With a band gap of 2.08 eV, Ba3Ge2O4Te3 is a semiconductor.

Tin(IV) oxide is a wide-gap material. Its band gap is approximately 3.6 eV.